compound & method & heat capacity [J/(mol K)] \\
\hline
K (Im-3m, bcc, 293 K) & experiment & 30.12 \\
Na2O2 (98.3% pure sample, 298 K) & experiment & 89.32 \\
MgO (macrocrystal, 298 K) & experiment & 37.15 \\
Co3O4 (298 K) & experiment & 123.1 \\
C (Fd-3m, diamond, 293 K) & experiment & 5.9 \\
AlN (298 K) & experiment & 30.1 \\
Na5Al3F14 (P4/mnc, chiolite, 298.15 K) & experiment & 454.01 \\
BeS (298 K) & experiment & 31 \\
Co(NO3)2(H2O)6 (305 K) & experiment & 454 \\
PbI2 (298.15 K) & experiment & 77.56 \\
S (monoclinic, room temperature or 0-100 C mean) & experiment & 24.3 \\
MoCl3 (α, 298.15 K) & experiment & 94.8 \\
Co3O4 (298 K) & experiment & 122.88 \\
W (293 K) & experiment & 26.3 \\
Fe3O4 (magnetite, 273 K) & experiment & 139 \\
Si (Fd-3m, diamond, 293 K) & experiment & 19.04 \\
MnS (296.9 K) & experiment & 49.9 \\
Ca3B2O6 (298 K) & experiment & 187.8 \\
H2O (ice, 273 K) & experiment & 36.93 \\
V & experiment & 25.64 \\
Sb (298.15 K) & experiment & 25.48 \\
NaCl (fcc, 298 K) & experiment & 50.5 \\
Tl (mean over range, 293 to 373 K) & experiment & 27.9 \\
Cd (listed as c_v, 293 K) & experiment & 26 \\
Zr (commercial purity, grade 702, 298 K) & experiment & 26 \\
Al2O3 (R-3c, corundum, mean over 32-212 F, 273 to 373 K) & experiment & 84.5 \\
Cr23C6 (Fm-3m, D8_4 (listed as Cr4C), 298 K) & experiment & 628.1 \\
Cu0.71Zn0.29 (273 K) & experiment & 24.68 \\
Ge (298 K) & experiment & 23.222 \\
CdO (298 K) & experiment & 44.7 \\
EuO (Fm-3m) & experiment & 48.74 \\
Bi2S3 (Pnma, 298 K) & experiment & 122.9 \\